As measured, ZrB2 (ceramic, hot hardness series, 873 K) is found to have a hardness of 9 GPa.
Ti3SiC2 was studied experimentally, and its hardness equals 4.5 GPa.
AlCrNbSiTiVN6 (film, nominal equimolar metals) was studied experimentally, and its hardness equals 42 GPa.
ZrC (ceramic, spark plasma sintered commercial powder, 2 vol% free carbon) was studied experimentally, and its hardness equals 17.9 GPa.
TaC (face-centred cubic, 298 K) was studied experimentally, and its hardness equals 17.6 GPa.
As measured, Al2O3 (sapphire, 298 K) is found to have a hardness of 17 GPa.
ZrN (film, single-layer coating) was studied experimentally, and its hardness equals 16 GPa.